- NH4H2PO4 (tetragonal): elastic constant C33 (measured) 32.8 GPa
- Zn (hexagonal): elastic constant C33 (measured) 62.3 GPa
- LaNi5 (hexagonal): elastic constant C33 (measured) 230 GPa
- S (α-S): elastic constant C33 (measured) 18.3 GPa
- TiO2 (P42/mnm, rutile): elastic constant C33 (measured) 460 GPa
- BaSO4 (barite, 298 K): elastic constant C33 (measured) 102.3 GPa
- Sn: elastic constant C33 (measured) 96 GPa
- BaTiO3 (ceramic, poled ceramic, poling axis = 3): elastic constant C33 (measured) 146 GPa